Task: give the experimental result for Y2O3 (ceramic, 0.5-4% porosity, 300 K).
Answer: thermal conductivity 12 W/(m K)

Task: give the experimental result for Si3N4 (ceramic, typical technical grade).
Answer: thermal conductivity 35 W/(m K)

Task: give the experimental result for ZrSi2 (ceramic, pressed and sintered, 298 K).
Answer: thermal conductivity 18 W/(m K)

Q: What thermal conductivity has been measured for SiC (ceramic, sintered, typical grade, 298 K)?
A: 71 W/(m K).

Task: give the experimental result for Al2O3 (film, 100 um thick sputtered deposit, 298 K).
Answer: thermal conductivity 2.5 W/(m K)

Task: give the experimental result for GaN (approximate, semi-insulating, ammonothermal, impurities about 2e18 cm-3, 298 K).
Answer: thermal conductivity 230 W/(m K)

Q: What thermal conductivity has been measured for Al (commercial purity, 293 K)?
A: 209 W/(m K).

Q: What thermal conductivity has been measured for Ni (293 K)?
A: 93 W/(m K).